Reported measurements

Measurements on AgGaS2 (at 1064 nm, d36) yield a second-harmonic coefficient of 23.36 pm/V.
By experiment, one obtains for BaTiO3 (at 1060 nm, crystal class 4mm, d33) a second-harmonic coefficient of -7.1 pm/V.
By experiment, one obtains for Li2SO4(H2O) (at 1064.2 nm, d23) a second-harmonic coefficient of 0.33 pm/V.
By experiment, one obtains for K3Li2Nb5O15 (d33, nominal composition) a second-harmonic coefficient of 10.5 pm/V.
Measurements on LiNbO3 (at 1313 nm, d33, doped with 1% MgO) yield a second-harmonic coefficient of 20.3 pm/V.
Measurements on Li2SO4(H2O) (d21) yield a second-harmonic coefficient of 0.12 pm/V.
By experiment, one obtains for ZnSe (at 1058 nm, cubic, class -43m, d36) a second-harmonic coefficient of 26.6 pm/V.
Measurements on HgS (at 10600 nm, trigonal, d11) yield a second-harmonic coefficient of 50.3 pm/V.
Measurements on Ca(IO3)2(H2O)6 (at 1064 nm, d24) yield a second-harmonic coefficient of 0.036 pm/V.
By experiment, one obtains for GaAs (F-43m, zincblende, d14, mid-IR reference value) a second-harmonic coefficient of 94 pm/V.
By experiment, one obtains for KSrCO3F (d22) a second-harmonic coefficient of 0.5 pm/V.
By experiment, one obtains for BeSO4(H2O)4 (at 532.1 nm, d36) a second-harmonic coefficient of 0.29 pm/V.
Measurements on LiInSe2 (d32, relative to d24 of KTP, fundamental 2.1-2.45 um) yield a second-harmonic coefficient of 7.8 pm/V.
By experiment, one obtains for CuI (at 10600 nm, d14) a second-harmonic coefficient of -5 pm/V.
By experiment, one obtains for RbTiOPO4 (orthorhombic, d32) a second-harmonic coefficient of 4.1 pm/V.
Measurements on LiB3O5 (at 1064.2 nm, d33, absolute value) yield a second-harmonic coefficient of 0.04 pm/V.
By experiment, one obtains for KH2AsO4 (at 690 nm, d14) a second-harmonic coefficient of 0.52 pm/V.
By experiment, one obtains for ZnTe (at 1058 nm, cubic, class -43m, d14) a second-harmonic coefficient of 83.2 pm/V.
By experiment, one obtains for BaB2O4 (at 1060 nm, β, d21, sign undetermined) a second-harmonic coefficient of 2 pm/V.
Measurements on AgGaS2 (at 1064 nm, d36) yield a second-harmonic coefficient of 23.6 pm/V.
Measurements on KNbO3 (at 852 nm, d32) yield a second-harmonic coefficient of 11 pm/V.
Measurements on KNbO3 (at 1064 nm, d131) yield a second-harmonic coefficient of 9.4 pm/V.
Measurements on CdHg(SCN)4 (at 1064 nm, tetragonal, d31) yield a second-harmonic coefficient of 7.57 pm/V.
Measurements on NH4H2PO4 (at 694.3 nm, d36) yield a second-harmonic coefficient of 0.487 pm/V.
By experiment, one obtains for LiInS2 (at 2300 nm, d32) a second-harmonic coefficient of 5.7 pm/V.
By experiment, one obtains for LiNbO3 (d31) a second-harmonic coefficient of -5.3 pm/V.
By experiment, one obtains for GdCa4O(BO3)3 (at 1064.2 nm, d12) a second-harmonic coefficient of 0.24 pm/V.
Measurements on KH2PO4 (at 1060 nm, d14) yield a second-harmonic coefficient of 0.39 pm/V.
By experiment, one obtains for LiNbO3 (R3c, d32) a second-harmonic coefficient of -4.3 pm/V.
Measurements on RbTiOAsO4 (d33, for mid-IR use) yield a second-harmonic coefficient of 15.8 pm/V.
Measurements on Pb5Ge3O11 (at 1064 nm, d11) yield a second-harmonic coefficient of 0.96 pm/V.
By experiment, one obtains for CdGeAs2 a second-harmonic coefficient of 236 pm/V.